Measured properties

formula & method & melting point [°C] \\
\hline
SO3 (ice-like) & experiment & 16.8 \\
Cu0.55Zn0.45 (Im-3m, β, A2 bcc, midpoint of solidification range) & experiment & 888 \\
RbCoBr3 (P63/mmc, CsNiCl3 type, approximate, within 10 C) & experiment & 375 \\
MnSe & experiment & 1535 \\